Reported measurements

By experiment, one obtains for Se (298 K) a heat capacity of 24.9 J/(mol K).
By experiment, one obtains for Si (diamond cubic, 293 K) a heat capacity of 19.1 J/(mol K).
By experiment, one obtains for Mg3Si2O5(OH)4 (serpentine, mean over range, noble serpentine, 289 to 371 K) a heat capacity of 299.9 J/(mol K).
By experiment, one obtains for P (black, 298 K) a heat capacity of 22 J/(mol K).